Experimental results

By experiment, one obtains for CuCl (nantokite) a density of 4.139 g/cm³. By experiment, one obtains for La (Fm-3m, β (fcc, A1), phase stable above 310 C) a density of 6.19 g/cm³. By experiment, one obtains for GaAs (polycrystal, bulk density) a density of 5.326 g/cm³. By experiment, one obtains for Al2O3 (ceramic, typical engineering ceramic) a density of 4 g/cm³. By experiment, one obtains for ZrI4 (cubic, 298 K) a density of 4.85 g/cm³. By experiment, one obtains for Au (approximate value) a density of 19.3 g/cm³. Measurements on GdCl3 (288 to 298 K) yield a density of 4.62 g/cm³. By experiment, one obtains for BaZrSi3O9(H2O)3 (R32, komkovite) a density of 3.31 g/cm³. By experiment, one obtains for ReB2 (hexagonal, theoretical density from lattice) a density of 12.68 g/cm³. Measurements on W yield a density of 19.28 g/cm³. By experiment, one obtains for Ga2O3H2O (orthorhombic) a density of 5.2 g/cm³. Measurements on BeO (hexagonal) yield a density of 3.025 g/cm³.